Experimental results

Experiment gives Na2NiCrF7 a Curie-Weiss temperature of -35 K.
Experiments find that Li0.6CoO2 (Curie-Weiss fit with temperature-independent term; weak Curie term, possibly from magnetic impurity) has a Curie-Weiss temperature of -3.78 K.
Experiments find that FeO (fcc) has a Curie-Weiss temperature of -570 K.
Experiment gives GdCu (Pm-3m, CsCl type) a Curie-Weiss temperature of -26 K.
Experiment gives Rb0.88Mn(Fe(CN)6)0.96(H2O)0.6 (LT phase, fit from 100 to 250 K) a Curie-Weiss temperature of 15 K.
Experiment gives Mn0.005Au0.995 (approximate, spin-glass alloy) a Curie-Weiss temperature of 0 K.
Experiments find that DyOs4P12 (Im-3, filled skutterudite) has a Curie-Weiss temperature of 4.4 K.
Experiments find that TiBe1.5Cu0.5 (fit between 35 and 120 K) has a Curie-Weiss temperature of 27 K.